CeIrIn5 is a metal (Eg = 0 eV). Another example is Cd2GeO4, with an energy gap of approximately 3.15 eV.